Experiment gives AgI (α, for I) an activation energy of diffusion of 16.2 kcal/mol.

Experiment gives Ti (polycrystal, beta, low-energy term of two-exponential fit, for Sn, 1223 to 1873 K) an activation energy of diffusion of 31.6 kcal/mol.

Experiment gives Ag0.9911Sb0.0089 (for Ag, 843 to 1163 K) an activation energy of diffusion of 42.6 kcal/mol.

Experiment gives Ti (polycrystal, β, higher-energy term of two listed, for Co, 1173 to 1873 K) an activation energy of diffusion of 52.5 kcal/mol.